When KSr2Nb5O15 (tetragonal potassium tungsten bronze-type) is measured, the density is 5 g/cm³. When CuSeO3(H2O)2 (P212121, chalcomenite) is measured, the density is 3.35 g/cm³. Researchers measured ZnIn2S4 (R3m, (III)a layered polytype) and found that its density is 4.38 g/cm³. When Zr50Cu50 (amorphous, metallic glass) is measured, the density is 7.33 g/cm³. When Cs8(UO2)4(WO4)4(WO5)2 (P21/c, monoclinic, X-ray density) is measured, the density is 6.087 g/cm³. When Cu3N (cubic crystals) is measured, the density is 5.84 g/cm³. When K2Pd3PtS6 (R-3m, powder, rhombohedral) is measured, the density is 4.83 g/cm³. Researchers measured CaSiO3 (P-1, wollastonite-1A) and found that its density is 2.9 g/cm³. When HfC (fcc) is measured, the density is 12.3 g/cm³. When TlSr2I5 (doped with 1% Eu) is measured, the density is 5.32 g/cm³. Researchers measured MnLu2S4 (Fd-3m, spinel) and found that its density is 5.44 g/cm³. When MgAl2(PO4)2(OH)2(H2O)8 (gordonite, triclinic, calculated from X-ray cell) is measured, the density is 2.22 g/cm³.